Measured properties

| compound | reflectance [%], lab-measured |
|---|---|
| Cu (at 450 nm) | 58 |
| Rh (film, at 650 nm, freshly evaporated mirror coating) | 81 |
| Cu5As2 (at 700 nm, koutekite, R1 of anisotropic polished section) | 34 |
| Pt (film, at 10000 nm) | 97 |
| InAs (at 28570 nm) | 27 |
| NiTeSe (at 589 nm, kitkaite, in the basal plane) | 61 |
| Au (film, at 10000 nm, coated plane mirror, directional-hemispherical) | 99 |
| Cu2FeSn3S8 (at 520 nm, rhodostannite, mean reflectance of anisotropic mineral) | 28 |